{"formula": "Ni0.515Al0.485 (for Co, 1323 to 1623 K)", "source": "experimental", "diffusion prefactor D0 [cm²/s]": 0.093}